Experimental results

Measurements on Ni (for Ni, 748 to 923 K) yield an activation energy of diffusion of 280 kJ/mol. By experiment, one obtains for CdAu (for Au, 573 to 863 K) an activation energy of diffusion of 117 kJ/mol. By experiment, one obtains for PbS (for Na, 522 to 586 K) an activation energy of diffusion of 118 kJ/mol. By experiment, one obtains for Ag0.83Au0.17 (198Au tracer, for Au, 991 to 1220 K) an activation energy of diffusion of 198 kJ/mol.